Reported measurements

composition, source, Debye temperature [K]
Ta (bcc), lab-measured, 255
LiAlO2 (calorimetric), lab-measured, 676
"Mo (for T near half the Debye temperature, calorimetric)", lab-measured, 375
"Si (effective value at T near half the Debye temperature, calorimetric)", lab-measured, 630
"Re (P63/mmc, hcp, diffraction)", lab-measured, 413
"Nb (normal state in 10 and 17 kOe field, below about 3 K, calorimetric)", lab-measured, 275
"Cu (bulk sample, X-ray Debye temperature, diffraction)", lab-measured, 322
"NaCl (from elastic constants at 0 K, elastic)", lab-measured, 322
BaB6, lab-measured, 824
"Ag (fit at T near theta/2, calorimetric)", lab-measured, 220
"AgCl (Debye fit near T/theta = 0.3, calorimetric)", lab-measured, 180
"Bi2Te3 (R-3m, maximum-melting composition, slightly Bi-rich, calorimetric, 0 K)", lab-measured, 155.5
"Tl (Grüneisen-Bloch, from a third of the characteristic temperature up to it, resistivity)", lab-measured, 140
"Zr (Debye fit to heat capacity where Cv is about half the Dulong-Petit value, calorimetric)", lab-measured, 250
"Na (Im-3m, bcc, from low-temperature specific heat, calorimetric)", lab-measured, 157
"Ba8Cu6Si40 (clathrate type-I, resistivity)", lab-measured, 300
"RbGa(SO4)2(H2O)12 (counted per ion, not per atom, elastic)", lab-measured, 135
"Ag (fitted where Cv is about half the Dulong-Petit value, calorimetric)", lab-measured, 215
Li(NH3)4, lab-measured, 55
"Al (from low-temperature T^3 heat capacity, calorimetric)", lab-measured, 426
"ZnF2 (P42/mnm, powder, rutile, effective value, low temperature)", lab-measured, 280
"RbI (fit at T near theta/2, calorimetric)", lab-measured, 115
"Pb (fit of Debye model to heat capacity, calorimetric)", lab-measured, 88
"BeAl2O4 (olivine, elastic, 298 K)", lab-measured, 1072.1